Reported measurements

formula	diffusion prefactor D0 (measured) [cm²/s]
Ni (low concentration, for Co)	1.46
Nb (for Y, 1473 to 1873 K)	0.0015
Si (Fd-3m, diamond, for Si, 1128 to 1448 K)	154
W (polycrystal, 99.51% pure, for C, 1473 to 1873 K)	0.0089
Mo (for Co)	18
Co3Ti (interdiffusion, 21 at% Ti, for Co-Ti, 1173 to 1413 K)	0.053
InAs (for Zn)	0.0031
Be (polycrystal, for S, 1328 to 1473 K)	11
Si (vacancy-limited, interstitial-substitutional mechanism, reanalysed data, for Au, 973 to 1573 K)	1150
TiO2 (P42/mnm, rutile, for Ti, along a, 1470 to 1783 K)	0.0024
CsI (for Na, 641 to 866 K)	78.5
Ti1.2Mn1.8H3 (for H)	0.00059
KAlSi3O8 (low sanidine, for Ar)	0.037
CaSiO3 (high-temperature modification (α), for Ca)	70000
Pd (α, for D, 293 to 373 K)	0.0025
Mg (for Ag, along c, 752 to 913 K)	3.6